Values from experiment

- Fe2Al9Si4O23(OH) (staurolite, 298 K): unit cell (measured) a = 7.9 Å, b = 16.65 Å, c = 5.63 Å
- EuF2 (powder): unit cell (measured) a = 5.82 Å